| composition | thermal conductivity [W/(m K)], lab-measured |
|---|---|
| Al2SiO5 (kyanite, average of literature measurements, mostly 20-35 C, 298 K) | 11.2 |
| AlN (film, 1000 nm epitaxial a-plane film on r-plane sapphire, from diffusivity with bulk density and heat capacity, along a, 298 K) | 25.2 |
| MgAl2O4 (ceramic) | 14.7 |
| Ag (Fm-3m, fcc) | 430 |